Experimental results

Sn19.3Cu1.7Zn3P19.9I8 (clathrate-I) | experimental | linear thermal expansion coefficient 10 10⁻⁶/K
GeS3 (amorphous) | experimental | linear thermal expansion coefficient 25 10⁻⁶/K
Cu (polycrystal, cold-rolled, 293 to 473 K) | experimental | linear thermal expansion coefficient 17 10⁻⁶/K
AgBr (Fm-3m, NaCl type) | experimental | linear thermal expansion coefficient 35 10⁻⁶/K